{"formula": "GaP (F-43m, zincblende, 2 to 300 K)", "source": "measured", "spin-orbit splitting of the valence band [eV]": 0.08}
{"formula": "InP (F-43m, zinc blende)", "source": "measured", "spin-orbit splitting of the valence band [eV]": 0.11}
{"formula": "CuInS2 (I-42d, roquesite, 300 K)", "source": "measured", "spin-orbit splitting of the valence band [eV]": -0.02}
{"formula": "ZnTe (F-43m, sphalerite)", "source": "measured", "spin-orbit splitting of the valence band [eV]": 0.93}
{"formula": "GaSb (4.2 K)", "source": "measured", "spin-orbit splitting of the valence band [eV]": 0.75}
{"formula": "ZnSe (F-43m, zinc blende, at liquid nitrogen or helium temperature)", "source": "measured", "spin-orbit splitting of the valence band [eV]": 0.43}
{"formula": "Ne (film, solid, from exciton series, 8 K)", "source": "measured", "spin-orbit splitting of the valence band [eV]": 0.09}
{"formula": "Ge (approximate value)", "source": "measured", "spin-orbit splitting of the valence band [eV]": 0.28}